Values from experiment

## BeAl2O4 (chrysoberyl, natural gem)
Measured results
birefringence: 0.009

## MgCO3 (at 589 nm, magnesite)
Measured results
birefringence: 0.191

## TiO2 (P42/mnm, at 589 nm, rutile, synthetic)
Measured results
birefringence: 0.287

## MnO(OH) (at 589 nm, manganite)
Measured results
birefringence: 0.29

## Al2Si2O5(OH)4 (Cc, nacrite)
Measured results
birefringence: 0.006

## Ca2B6O11(H2O)5 (at 589 nm, colemanite, natural mineral, gamma minus alpha)
Measured results
birefringence: 0.028

## Be3Al2(SiO3)6 (at 589 nm, beryl, natural gem, not pink variety)
Measured results
birefringence: 0.006

## Na2Al2Si3O10(H2O)2 (at 589 nm, natrolite, approximate value)
Measured results
birefringence: 0.012

## ZrSiO4 (I41/amd, at 589 nm, zircon, high (fully crystalline, non-metamict) natural gem zircon)
Measured results
birefringence: 0.059

## CaCO3 (R-3c, calcite, green light, optically negative)
Measured results
birefringence: 0.17

## Al2O3 (R-3c, at 589 nm, corundum, uniaxial negative)
Measured results
birefringence: 0.008

## SiO2 (at 589 nm, quartz, citrine)
Measured results
birefringence: 0.009

## Be3Al2Si6O18 (beryl (morganite), pink natural gem variety, manganese impurities)
Measured results
birefringence: 0.008

## Zn4Si2O7(OH)2(H2O) (at 589 nm, hemimorphite, gamma minus alpha)
Measured results
birefringence: 0.022

## Al(OH)3 (at 589 nm, gibbsite)
Measured results
birefringence: 0.019

## BeO
Measured results
birefringence: 0.014

## KVO3
Measured results
birefringence: 0.142

## CsB3O5 (P212121, at 1064 nm)
Measured results
birefringence: 0.0587

## CdS (at 650 nm)
Measured results
birefringence: 0.018

## HgS (at 589 nm, cinnabar)
Measured results
birefringence: 0.351

## SiO2 (α-cristobalite, average value for the natural mineral)
Measured results
birefringence: 0.003

## Al2SiO5 (at 589 nm, sillimanite)
Measured results
birefringence: 0.022

## Fe2O3 (R-3c, at 589 nm, hematite, approximate)
Measured results
birefringence: 0.28

## ZnS (P63mc, at 589 nm, wurtzite)
Measured results
birefringence: 0.022

## CaFeSiAlO6 (essenite)
Measured results
birefringence: 0.03

## NaCaB5O6(OH)6(H2O)5 (at 589 nm, ulexite)
Measured results
birefringence: 0.029

## Al2SiO5 (Pnnm, at 589 nm, andalusite)
Measured results
birefringence: 0.01

## Zn2SiO4 (at 589 nm, β)
Measured results
birefringence: 0.009

## NaAlSiO4 (at 589 nm, carnegieite)
Measured results
birefringence: 0.005

## KAlSi3O8 (P-1, microcline, natural gem)
Measured results
birefringence: 0.008

## Be3Al2Si6O18 (beryl, heliodor variety)
Measured results
birefringence: 0.005

## SiO2 (at 589 nm, quartz, maximum birefringence)
Measured results
birefringence: 0.009